Researchers measured Nd (modified hcp, for Nd-Nd, 298 K) and found that its bond length is 3.628 Å.

Researchers measured YBa2Cu3O7 (Cu(1)-O(2), for Cu-O) and found that its bond length is 1.83 Å.

When YSF (P63/mmc, hexagonal β, Y(1)-S, six-coordinate Y, for Y-S) is measured, the bond length is 2.752 Å.

When CuF2 (rutile type, the four equal bonds of the octahedron, for Cu-F) is measured, the bond length is 1.93 Å.

When Fe (δ, bcc, for Fe-Fe, 1667 K) is measured, the bond length is 2.539 Å.

Researchers measured Sr2P6O17 (P21, mean for one of two Sr sites (coordination 7 and 8), for Sr-O) and found that its bond length is 2.57 Å.

Researchers measured CaMnSi2O6 (mean over SiO4 tetrahedra, for Si-O) and found that its bond length is 1.644 Å.

When DyMn2O5 (Pbam, Mn4+ site, octahedron, four bonds, for Mn-O) is measured, the bond length is 1.94 Å.

Researchers measured KCuF3 (I4/mcm, tetragonal perovskite, shortest of three Cu-F distances in Jahn-Teller distorted octahedron, for Cu-F, 295 K) and found that its bond length is 1.89 Å.

When H8Si8O12 (average in molecular crystal, for Si-H) is measured, the bond length is 1.48 Å.

When AlP (F-43m, zincblende, for Al-P) is measured, the bond length is 2.36 Å.

When MgF2 (P42/mnm, for Mg-F) is measured, the bond length is 1.9677 Å.

Researchers measured Yb (P63/mmc, γ, hcp (Mg type), phase stable below 270 K, for Yb-Yb) and found that its bond length is 3.88 Å.

When Ni (extrapolated to 0 K, for Ni-Ni, 0 K) is measured, the bond length is 2.49 Å.

Researchers measured Eu2Si2O7 (Pna21, E-type, mean of sevenfold coordination, first Eu site, for Eu-O) and found that its bond length is 2.41 Å.

When CoSb (P63/mmc, NiAs type, for Co-Sb) is measured, the bond length is 2.58 Å.